Values from experiment

Ag | measured | transverse speed of sound 1600 m/s
SiO2 (quartz, along AC cut normal) | measured | transverse speed of sound 3300 m/s
LiNa5Mo9O30 (polarised along a, along c) | measured | transverse speed of sound 1192 m/s
BeO | measured | transverse speed of sound 6770 m/s